- Al2O3 (R-3c, corundum, clear sapphire): density (lab-measured) 3.99 g/cm³
- SiO2 (Cc, tridymite): density (lab-measured) 2.269 g/cm³
- IrSi: density (lab-measured) 13.065 g/cm³
- BaMg2Fe16O27 (W-type, X-ray density): density (lab-measured) 5.1 g/cm³
- Cu2S (P21/c, chalcocite, monoclinic P21/c, calculated from unit cell): density (lab-measured) 5.8 g/cm³
- Si3N4: density (lab-measured) 3.29 g/cm³
- CaMg2Cl6(H2O)12 (tachyhydrite): density (lab-measured) 1.667 g/cm³
- ZnAl2O4 (Fd-3m, spinel, X-ray density, from cell of artificial compound): density (lab-measured) 4.62 g/cm³
- PrP5O14 (P21/c, monoclinic I): density (lab-measured) 3.3 g/cm³
- Pd2SnCu (cabriite): density (lab-measured) 10.7 g/cm³
- Pt (given as specific gravity, 293 K): density (lab-measured) 21.5 g/cm³
- CsPrSiS4 (orthorhombic, calculated from X-ray cell): density (lab-measured) 3.71 g/cm³